Laboratory data

| formula | superconducting temperature [K], measured |
|---|---|
| C (Fd-3m, film, diamond, B-doped, 3.7e21 B per cm3, onset, (111)-oriented polycrystalline) | 8.7 |
| V2Hf0.5Zr0.5 (Fd-3m, C15 cubic Laves, onset) | 10 |
| EuBa2Cu3O7 (Pmmm, ceramic, orthorhombic YBa2Cu3O7 type, zero resistance) | 93 |
| Bi2Sr2CuO6 (maximum Tc, with excess oxygen x) | 13 |
| LaMg2 | 1.1 |
| YB6 | 7.1 |
| Tm1.2Mo6S8 (Chevrel) | 2.1 |
| HgBa2Ca3Cu4O10 (Hg-1234) | 130 |
| Tl2CaBa2Cu2O8 (film, thick film, highest Tc, oxygen content not determined) | 103 |
| Tl2Ba2CuO6 (tetragonal Tl-2201) | 80 |
| Lu1.2Mo6S8 (Chevrel phase, approximate) | 2 |
| YBa2Cu3O6.95 (approximate, maximum versus oxygen content) | 94 |
| W2C (β, hexagonal) | 3.6 |
| Hg3Li (P63/mmc, DO_19) | 1.7 |
| YBa2Cu3O7 (123, approximate) | 90 |
| YBa2Cu3O7 (film, zero resistance, oxygen-annealed, c-axis textured) | 88 |